Laboratory data

Measurements on Fe3NiN (cubic, Fe4N type) yield a unit cell of a = 3.784 Å.

Measurements on Na2CeO3 (β, hexagonal cell, symmetry listed as hexagonal (monoclinic)) yield a unit cell of a = 3.448 Å, c = 16.49 Å.

Measurements on Zn2La8(SiO4)6O2 (P63/m) yield a unit cell of a = 9.64 Å, c = 7.09 Å.

Measurements on SmCo2.8Ga2.2 (HoNi2.6Ga2.4 type) yield a unit cell of a = 8.876 Å, c = 4.089 Å.

By experiment, one obtains for Mg10Ir19B16 (I-43m) a unit cell of a = 10.568 Å.

Measurements on Sr2Ca2Cu3O8 (I4/mmm) yield a unit cell of a = 3.86 Å, c = 27.2 Å.

By experiment, one obtains for Th2N3 (P-3m1, La2O3 type) a unit cell of a = 3.87 Å, c = 6.16 Å.

Measurements on Al5C3N (E9_4) yield a unit cell of a = 3.285 Å, c = 21.65 Å.